Measured properties

Q: What unit cell has been measured for WAl5 (P63, WAl5 type)?
A: a = 4.9 Å, c = 8.86 Å.

Task: give the experimental result for TiOCl2 (powder, cubic).
Answer: unit cell a = 4.51 Å

Task: give the experimental result for ZnSiAs2.
Answer: unit cell a = 5.59 Å

Q: What unit cell has been measured for LiMg2Zn3 (P63/mmc, MgNi2-type superstructure)?
A: a = 10.46 Å, c = 17.05 Å.